In the laboratory, Pr (sublimation enthalpy) shows a cohesive energy of 355 kJ/mol.